Laboratory data

- Fe (Im-3m, film, bcc, 9 monolayers on Ag(001), Au capped, 4 K): saturation moment per atom (experimental) 2.3 μB
- MgFeAlO4: saturation moment per atom (experimental) 0.043 μB
- Gd3Al2: saturation moment per atom (experimental) 4.3 μB
- NdFe12B6 (R-3m, SrNi12B6 type, metastable compound, 4.2 K): saturation moment per atom (experimental) 1 μB
- Ni (Im-3m, film, bcc, film under 3.5 nm thick on GaAs(001)): saturation moment per atom (experimental) 0.52 μB
- CoFeMnNi (fcc, as-cast, not at 0 K): saturation moment per atom (experimental) 0.19 μB
- Co2MnAl (B2/L21, spontaneous magnetisation at 4.2 or 5 K): saturation moment per atom (experimental) 1 μB
- Cr5S6 (ordered NiAs type, maximum value, in ferrimagnetic state above 158 K): saturation moment per atom (experimental) 0.05 μB
- Ba3Cu2Fe24O41 (P63/mmc, Z-type hexaferrite, 0 K): saturation moment per atom (experimental) 0.39 μB
- Tb0.16Y0.64Sm0.2Fe2 (4.2 K): saturation moment per atom (experimental) 0.8 μB
- AmFe2 (Fd-3m): saturation moment per atom (experimental) 0.93 μB
- Ti0.95V0.05O2 (film, dilute magnetic oxide film, printed per 3d dopant ion): saturation moment per atom (experimental) 0.07 μB